Values from experiment

In the laboratory, Co3O4 (298 K) shows a formation enthalpy of -207 kcal/mol.
In the laboratory, CoF3 (298 K) shows a formation enthalpy of -185 kcal/mol.
In the laboratory, Nb2N (298 K) shows a formation enthalpy of -59.9 kcal/mol.
According to lab measurements, B2O3 (crystalline, not glass, 298 K) has a formation enthalpy of -303.64 kcal/mol.